Measured properties

As measured, CdTe (deep level in Cu-doped material, for Cu) is found to have a defect level above the valence band of 0.15 eV.
As measured, Si (hole trap, for Fe2V complex (two interstitial Fe + vacancy)) is found to have a defect level above the valence band of 0.53 eV.
Si (single acceptor, p-type, for NiH3) was studied experimentally, and its defect level above the valence band equals 0.46 eV.
As measured, SiC (acceptor, simplified-model analysis, for Be) is found to have a defect level above the valence band of 0.6 eV.
Si (acceptor level, substitutional, for Pt) was studied experimentally, and its defect level above the valence band equals 0.92 eV.
As measured, Ge (acceptor, for Be) is found to have a defect level above the valence band of 0.06 eV.
As measured, SiC (acceptor, second of two levels, thermal activation energy at low concentration, for Be) is found to have a defect level above the valence band of 0.62 eV.
As measured, Si (acceptor, substitutional, for B) is found to have a defect level above the valence band of 0.04439 eV.
As measured, ZnSe (acceptor, for Cu) is found to have a defect level above the valence band of 0.6 eV.
Si (donor, substitutional, for Au) was studied experimentally, and its defect level above the valence band equals 0.34 eV.
SiC (P63mc, 4H, irradiated p-type, tentative assignment, for C vacancy) was studied experimentally, and its defect level above the valence band equals 1.44 eV.
As measured, Ge (substitutional, 0/- transition, for Cu) is found to have a defect level above the valence band of 0.04 eV.
As measured, Si (dominant recombination level, for Pt) is found to have a defect level above the valence band of 0.42 eV.
As measured, Ge (acceptor, for Cu) is found to have a defect level above the valence band of 0.53 eV.
As measured, GaAs (deep acceptor, Cr3+/Cr2+, isolated Cr on Ga site, for Cr) is found to have a defect level above the valence band of 0.8 eV.
GaAs (double donor, 0/+ transition, p-type Zn-doped, for As antisite) was studied experimentally, and its defect level above the valence band equals 0.74 eV.
As measured, GaAs (double acceptor, level B, Ga on As site (most likely assignment), apparent thermal activation energy, LPE layer, for Ga antisite) is found to have a defect level above the valence band of 0.7 eV.
As measured, Si (grown-in impurity, for Cr) is found to have a defect level above the valence band of 0.22 eV.
GaP (double acceptor (2-/-), substitutional on cation site, for Co) was studied experimentally, and its defect level above the valence band equals 2.02 eV.
As measured, Ge (triple acceptor, first level, substitutional, for Cu) is found to have a defect level above the valence band of 0.04 eV.
As measured, Si (interstitial C, donor (+/0), for C) is found to have a defect level above the valence band of 0.27 eV.
As measured, SiC (P63mc, 6H, deep centre, ionization energy, for boron-related D-centre) is found to have a defect level above the valence band of 0.58 eV.
As measured, Si (p-type, electron-irradiated, Sn-doped, for vacancy-tin pair) is found to have a defect level above the valence band of 0.07 eV.
GaAs (acceptor, Ga site, described as doubly ionized acceptor, for Cu) was studied experimentally, and its defect level above the valence band equals 0.156 eV.
SiC (6H, donor, for V) was studied experimentally, and its defect level above the valence band equals 1.46 eV.
As measured, Ag2In2GeS6 (acceptor, from extrinsic photoconductivity maximum, for cation vacancy) is found to have a defect level above the valence band of 0.65 eV.
As measured, GaAs (acceptor, for Ni) is found to have a defect level above the valence band of 0.2 eV.
As measured, GaP (acceptor, Ga site, for Be) is found to have a defect level above the valence band of 0.056 eV.
GaAs (acceptor, complex centre, approximate, LPE material, for Si) was studied experimentally, and its defect level above the valence band equals 0.22 eV.
As measured, Ge (acceptor, Sb-compensated, for Hg) is found to have a defect level above the valence band of 0.09 eV.
GaAs (shallow acceptor, As site, for C) was studied experimentally, and its defect level above the valence band equals 0.03 eV.